WC (4f7/2, for W) by measurement -> core-level binding energy 32.5 eV
Dy (4s, for Dy) by measurement -> core-level binding energy 414.2 eV
SnS2 (film, 3d3/2, few-layer CVD flakes on SiO2/Si, for Sn) by measurement -> core-level binding energy 495.8 eV
Cu1.75S (film, orthorhombic anilite, 2p3/2, for S) by measurement -> core-level binding energy 161.8 eV
NaNO3 (N 1s, referenced to C 1s = 284.6 eV, for N) by measurement -> core-level binding energy 407.1 eV
Pb0.98Ga0.02Te0.94Se0.06 (polycrystal, 2p3/2, for Ga) by measurement -> core-level binding energy 1117.3 eV
Au (4f5/2, for Au) by measurement -> core-level binding energy 88 eV
Zr (4p, for Zr) by measurement -> core-level binding energy 29 eV
MnO (2p3/2, for Mn) by measurement -> core-level binding energy 640.2 eV
NdBa0.5Sr0.5Co1.8Cu0.2O5 (P4/mmm, tetragonal double perovskite, 2p1/2, Cu2+ component, oxygen content 5+delta, for Cu) by measurement -> core-level binding energy 955.1 eV
YH2.1 (3p3/2, for Y) by measurement -> core-level binding energy 300.1 eV
V2O5 (powder, shcherbinaite, V 2p3/2, V5+ component, for V) by measurement -> core-level binding energy 517.5 eV
Bi2WO6 (powder, orthorhombic Aurivillius, 4f5/2, C-doped sample calcined at 500 C, for Bi) by measurement -> core-level binding energy 163.95 eV
Si (Si 2p, substrate under oxide film, for Si) by measurement -> core-level binding energy 99.3 eV
Ag (4s1/2, for Ag) by measurement -> core-level binding energy 95 eV
BeO (O 1s, average of database entries, for O) by measurement -> core-level binding energy 531.7 eV